Reported measurements

W (1273 K) | experimental | resistivity 33 μΩ cm
Al68Cu17Ru15 (icosahedral quasicrystal, 300 K) | experimental | resistivity 1600 μΩ cm
Au3Cu (Pm-3m, ordered L1_2, phonon part only, residual resistivity subtracted, 298 K) | experimental | resistivity 3.7 μΩ cm
Na (polycrystal, 150 K) | experimental | resistivity 2 μΩ cm
Pt0.9Ir0.1 (alloy wire, nominal 10% Ir) | experimental | resistivity 23 μΩ cm
Eu (bcc, 298 K) | experimental | resistivity 81 μΩ cm
Ho | experimental | resistivity 77 μΩ cm
Ni (ideally pure element, intrinsic part, 200 K) | experimental | resistivity 3.7 μΩ cm
Hg (solid, along a, 227.7 K) | experimental | resistivity 24 μΩ cm
Au (fcc, 273 K) | experimental | resistivity 2 μΩ cm
LaTe (Fm-3m, NaCl type) | experimental | resistivity 50 μΩ cm
Bi (rhombohedral, 273 K) | experimental | resistivity 107 μΩ cm